By experiment, one obtains for Ir (500 K) a thermal conductivity of 140 W/(m K).
By experiment, one obtains for B4C (ceramic, 2-5% porosity, 373 K) a thermal conductivity of 29 W/(m K).
By experiment, one obtains for MgO (Fm-3m, periclase, 1073 K) a thermal conductivity of 8.7 W/(m K).
By experiment, one obtains for Al (fcc, 298 K) a thermal conductivity of 234.3 W/(m K).
By experiment, one obtains for H2O (ice, 273.15 K) a thermal conductivity of 2.26 W/(m K).
By experiment, one obtains for H2O (ice Ih, 213.15 K) a thermal conductivity of 2.93 W/(m K).
Measurements on SiC (P63mc, 6H, semi-insulating) yield a thermal conductivity of 370 W/(m K).
Measurements on NpO2 (298 K) yield a thermal conductivity of 6.2 W/(m K).
Measurements on Bi (commercially pure, 293 K) yield a thermal conductivity of 9 W/(m K).
Measurements on C (pyrolytic carbon, in the basal plane, 293 K) yield a thermal conductivity of 300 W/(m K).
Measurements on Zn (293 K) yield a thermal conductivity of 116.4 W/(m K).
Measurements on Si0.95Ge0.05 (polycrystal, p-type, doped, nanograined, ball-milled and hot-pressed, 298 K) yield a thermal conductivity of 5 W/(m K).
Measurements on Fe0.879Si0.121 (6.5 wt% Si, 304 K) yield a thermal conductivity of 18.9 W/(m K).
Measurements on C (diamond, 400 K) yield a thermal conductivity of 652 W/(m K).
Measurements on U (473 K) yield a thermal conductivity of 30 W/(m K).
By experiment, one obtains for TlCl (Pm-3m, 300 K) a thermal conductivity of 0.75 W/(m K).
Measurements on TiO2 (polycrystal, 800 K) yield a thermal conductivity of 3.98 W/(m K).
By experiment, one obtains for AlN (ceramic, sintered with Y2O3 96 h at 1900 C, no grain boundary phase left, 0.04 wt% O, 293 K) a thermal conductivity of 266 W/(m K).
By experiment, one obtains for PbTe (6e+18 carriers per cm³, n-type, 273 K) a thermal conductivity of 2.3 W/(m K).
By experiment, one obtains for Pu (γ, 498 K) a thermal conductivity of 8.97 W/(m K).
By experiment, one obtains for Mo (10 K) a thermal conductivity of 146.3 W/(m K).
Measurements on Fe (573 K) yield a thermal conductivity of 56.6 W/(m K).
By experiment, one obtains for Ti (commercial purity) a thermal conductivity of 15.1 W/(m K).
Measurements on Al6Si2O13 (ceramic, mullite, 1400 K) yield a thermal conductivity of 3.3 W/(m K).
By experiment, one obtains for KI (298 K) a thermal conductivity of 3.05 W/(m K).
Measurements on GaN yield a thermal conductivity of 220 W/(m K).
By experiment, one obtains for Cu (pure, 273 K) a thermal conductivity of 388 W/(m K).
Measurements on CoAs3 (skutterudite, lattice part, approximate) yield a thermal conductivity of 14 W/(m K).
By experiment, one obtains for Cu (473 K) a thermal conductivity of 372.16 W/(m K).
Measurements on SiO2 (quartz) yield a thermal conductivity of 7.69 W/(m K).
By experiment, one obtains for Gd3Ga5O12 (Ia-3d, garnet, undoped, 298 K) a thermal conductivity of 8.2 W/(m K).
Measurements on Fe (773 K) yield a thermal conductivity of 45 W/(m K).